{"formula": "BaSO4 (barite, 298 K)", "source": "experimental", "elastic constant C33 [GPa]": 110.6}
{"formula": "Zr (P63/mmc, hcp, 298 K)", "source": "experimental", "elastic constant C33 [GPa]": 164.8}
{"formula": "Lu (P63/mmc, hcp)", "source": "experimental", "elastic constant C33 [GPa]": 80.9}
{"formula": "Al2O3 (R-3c, 300 K)", "source": "experimental", "elastic constant C33 [GPa]": 498.1}